Laboratory data

As measured, DyMnB4 (YCrB4 type, 298 K) is found to have a unit cell of b = 11.39 Å. As measured, Fe2SiO4 (fayalite, olivine type) is found to have a unit cell of a = 10.48 Å, b = 6.09 Å, c = 4.82 Å. EuO (Fm-3m, film, rock-salt, 50 nm film on SrO-buffered SrTiO3) was studied experimentally, and its unit cell equals a = 5.16 Å. As measured, TmCd is found to have a unit cell of a = 3.66 Å. YBa2Cu2.75Ni0.25O7 (slightly oxygen deficient) was studied experimentally, and its unit cell equals a = 3.82 Å, b = 3.89 Å, c = 11.66 Å. As measured, UN1.75 (powder, Mn2O3 type) is found to have a unit cell of a = 10.64 Å. As measured, Bi2Se3 (rhombohedral) is found to have a unit cell of c = 28.64 Å. Ba3BP3O12 (orthorhombic) was studied experimentally, and its unit cell equals b = 14.27 Å. Be2(PO4)(OH)(H2O)4 (moraesite) was studied experimentally, and its unit cell equals a = 8.55 Å, c = 7.13 Å. DyFe2Ge2 (I4/mmm, CeAl2Ga2 type) was studied experimentally, and its unit cell equals a = 3.96 Å, c = 10.45 Å. RhBi3 (NiBi3 type, metastable phase) was studied experimentally, and its unit cell equals a = 9.03 Å, b = 4.24 Å, c = 11.52 Å. As measured, Cu2V2O7 (ziesite (β)) is found to have a unit cell of a = 7.69 Å, b = 8.03 Å, c = 10.11 Å. As measured, CuGa0.25In0.75Se2 (film, chalcopyrite, sphalerite subcell, spray-pyrolysed) is found to have a unit cell of a = 5.76 Å. As measured, Cu1.70Cd0.05Te (hexagonal, third hexagonal phase, formed at 500 C) is found to have a unit cell of a = 8.38 Å, c = 10.92 Å. NaUO3 (powder, orthorhombic CaTiO3 type) was studied experimentally, and its unit cell equals a = 5.91 Å, b = 8.29 Å, c = 5.78 Å. As measured, FeSiO3 (orthoferrosilite) is found to have a unit cell of a = 18.3 Å, b = 9.13 Å, c = 5.2 Å. Cu2Te (high-temperature fcc, sample with 35 at.% Te, 913 K) was studied experimentally, and its unit cell equals a = 6.11 Å. As measured, C60 (fcc fullerite, polymerized, quenched from 9.5 GPa, 700 K) is found to have a unit cell of a = 12.6 Å. NiFe2O4 was studied experimentally, and its unit cell equals a = 8.34 Å. LiBr (cF8) was studied experimentally, and its unit cell equals a = 5.5 Å. As measured, CuCl (cF8) is found to have a unit cell of a = 5.41 Å. As measured, Ta2Si (tetragonal) is found to have a unit cell of c = 5.04 Å. As measured, CaAl4 (I4/mmm, D1_3) is found to have a unit cell of a = 4.35 Å, c = 11.07 Å. As measured, NaPd3Si2 (orthorhombic) is found to have a unit cell of a = 5.68 Å, b = 9.76 Å, c = 7.05 Å. As measured, In (tI2, face-centred tetragonal cell, c/a 1.08) is found to have a unit cell of a = 4.6 Å. As measured, Ti4P3 (cubic) is found to have a unit cell of a = 7.42 Å. As measured, NaTaO3 (Pm-3m, perovskite) is found to have a unit cell of a = 3.88 Å. La0.95Sr0.05FeO3 (powder) was studied experimentally, and its unit cell equals a = 5.56 Å, b = 7.85 Å, c = 5.55 Å. Mg2SiO4 (orthorhombic) was studied experimentally, and its unit cell equals a = 4.76 Å, b = 10.23 Å, c = 6 Å. LaCrO3 (GdFeO3 type, Pbnm setting) was studied experimentally, and its unit cell equals a = 5.52 Å, b = 5.48 Å, c = 7.76 Å. As measured, Co3O4 (Fd-3m, spinel) is found to have a unit cell of a = 8.11 Å. BaSn2S3 (monoclinic) was studied experimentally, and its unit cell equals a = 6.14 Å, b = 13.49 Å, c = 12.23 Å.